Laboratory data

(In0.94Mn0.03Fe0.03)2O3 (ceramic, 300 K) by measurement -> magnetic order ferromagnetic
LiTbF4 (I41/a, scheelite) by measurement -> magnetic order ferromagnetic